Values from experiment

By experiment, one obtains for KVO3 (isothermal, linear P-V fit) a bulk modulus of 85 GPa.
By experiment, one obtains for Zn0.5Mn0.5Se a bulk modulus of 55 GPa.
By experiment, one obtains for Ti3AlCN (MAX 312) a bulk modulus of 219 GPa.
By experiment, one obtains for SiO2 (β-SiO2 (hexagonal), adiabatic, 873 K) a bulk modulus of 56 GPa.